Reported measurements

| formula | activation energy of ionic conduction [eV], experimental |
|---|---|
| Mg(OH)2 (powder, protonic, anomalous region II just before dehydration, H2-saturated Pd electrodes, for H) | 2 |
| EuF2 (Fm-3m, fluorite, intrinsic, for F, 473 to 573 K) | 1.1 |
| Li6BaLa2Ta2O12 (polycrystal, garnet-like, for Li) | 0.4 |
| Li10.35(Sn0.27Si1.08)P1.65S12 (tetragonal, for Li) | 0.2 |
| H3PMo12O40(H2O)29 (for H) | 0.15 |
| Li3N (for Li, along c, 300 to 500 K) | 0.49 |
| AgAl11O17 (P63/mmc, β-alumina, for Ag) | 0.16 |
| CsNO3 (polycrystal, 543 to 663 K) | 1.1 |
| Na3.1Zr1.95Mg0.05Si2PO12 (for Na) | 0.25 |
| CaS (extrinsic, doped with 1% Y2S3, for Ca) | 0.45 |
| CdF2 (nominally pure, for F) | 0.63 |
| Li1.2Zr1.9Ca0.1(PO4)3 (ceramic, NASICON-type, solid-state reaction, for Li) | 0.48 |
| NaCl (high-temperature conduction part of loss at 1 kHz, for Na) | 0.84 |
| AgAl11O17 (β-alumina, 2-D conductivity, for Ag) | 0.17 |
| NaBr (from fit of sigma, not sigma T, 823 to 1008 K) | 1.8 |
| LiCl (Fm-3m, NaCl structure, 303 to 623 K) | 0.59 |
| HTiTaO5 (protonic conduction, ion-exchanged material, for H) | 0.15 |
| Ag1.8Hg0.45Se0.7I1.3 (for Ag) | 0.15 |
| AgBr (618 to 683 K) | 1.1 |
| Rb4Cu16I7Cl13 (approximate value, for Cu) | 0.09 |
| Li3N (for Li, in the basal plane, 300 to 500 K) | 0.29 |
| Li3.25Ge0.25P0.75S4 (thio-LISICON, for Li) | 0.21 |
| Zr0.92Yb0.16O2.08 (fluorite, 8 mol% Yb2O3 in ZrO2, for O) | 0.75 |
| (ZrO2)0.92(Y2O3)0.08 (cubic fluorite, extrinsic, 8 mol% Y2O3 doped, for O) | 0.79 |
| Ce0.8Sm0.1Ca0.1O1.85 (total conductivity, oxygen content nominal, for O) | 0.8 |
| NaCo4(PO4)3 (P21/c, for Na) | 0.89 |
| CaF2 (migration enthalpy, attributed to free anion vacancy, for F) | 0.84 |
| UO2(H2PO4)2(H2O)3 (for H) | 0.2 |
| Na3Zr2Si2PO12 (for Na) | 0.27 |
| SrCl2 (673 to 773 K) | 0.4 |
| NaCl (Fm-3m, rock salt, for Na) | 1.8 |
| NaN3 (perpendicular to (100) plane, 403 to 503 K) | 0.56 |